[measured] Ag2Se (polycrystal, for Ag, 423 to 553 K): diffusion prefactor D0 = 0.00021 cm²/s
[measured] Au0.928Cu0.072 (interdiffusion, for Cu, 659 to 827 K): diffusion prefactor D0 = 0.0156 cm²/s